Reported measurements

Measurements on Y (Im-3m, β, bcc (A2), high-temperature phase, stable above 1752 K, for Y-Y) yield a bond length of 3.559 Å.
By experiment, one obtains for NaY(SO4)2 (shortest Y-O distance, for Y-O) a bond length of 2.198 Å.
Measurements on Fe2O3 (R-3c, hematite, three shorter bonds of distorted octahedron, for Fe-O) yield a bond length of 1.945 Å.
Measurements on FeGe2 (for Fe-Ge) yield a bond length of 2.56 Å.
Measurements on SiO2 (amorphous, film, thermal oxide, for Si-O) yield a bond length of 1.62 Å.
By experiment, one obtains for PdPS (Pbcn, PdPS type, shorter of two, for Pd-P) a bond length of 2.289 Å.
Measurements on K1.75(Pt(CN)4)(H2O)1.5 (P-1, intrachain, for Pt-Pt) yield a bond length of 2.963 Å.
By experiment, one obtains for (NH4)2Cu(SO4)2(H2O)6 (Tutton salt, Cu-O(7), long axial bond, for Cu-O, 298 K) a bond length of 2.219 Å.
Measurements on Rb6C60 (powder, bcc, for Rb-C) yield a bond length of 3.25 Å.
By experiment, one obtains for ZrAl (Cmcm, for Zr-Zr) a bond length of 3.35 Å.
Measurements on ICl2SbCl6 (within ICl2+ cation, shorter bond, for I-Cl) yield a bond length of 2.29 Å.
By experiment, one obtains for Po (for Po-Po) a bond length of 3.35 Å.
By experiment, one obtains for Sr6Sb4Mn3O14(OH)10 (I-43d, powder, garnet-type (hydrogarnet-like), cubic, shortest of four Sr-O distances in SrO8, for Sr-O) a bond length of 2.54 Å.
Measurements on Hg3Cl2O2 (for Hg-Cl) yield a bond length of 2.84 Å.
Measurements on NiCoFeCrPd (Fm-3m, fcc, average over all atomic pairs, from average lattice) yield a bond length of 2.5936 Å.
Measurements on MnCl2(N2H4)2 (for Mn-Cl) yield a bond length of 2.57 Å.
Measurements on UO2 (for U-O) yield a bond length of 2.37 Å.
By experiment, one obtains for VNCl4 (P-1, triclinic, for N-Cl) a bond length of 1.59 Å.
By experiment, one obtains for LiAl(MoO4)2 (P-1, shortest Mo-O distance, for Mo-O) a bond length of 1.73 Å.
Measurements on BaO (for Ba-O) yield a bond length of 2.75 Å.
By experiment, one obtains for CuCl (for Cu-Cl) a bond length of 2.32 Å.
Measurements on LuRuB2 (orthorhombic LuRuB2 type, within B2 dimer, for B-B) yield a bond length of 1.74 Å.
By experiment, one obtains for IrAs3 (Im-3, skutterudite, shorter edge of anion ring, for As-As, 298 K) a bond length of 2.47 Å.
By experiment, one obtains for BeSO4(H2O)4 (average in BeO4 groups, for Be-O) a bond length of 1.618 Å.